Reported measurements

formula	magnetic order (experimental)
ErMo6Se8	antiferromagnetic
Fe2As (P4/nmm)	antiferromagnetic
Ce2Pd2Sn (polycrystal, below 2.1 K; antiferromagnetic-type phase from 2.1 to 4.9 K)	ferromagnetic
V8O15	antiferromagnetic
FeS (stoichiometric or nearly so)	antiferromagnetic
(Pd0.9965Fe0.0035)0.99Mn0.01	ferromagnetic
Cr (cubic)	antiferromagnetic
SrTcO3 (perovskite)	antiferromagnetic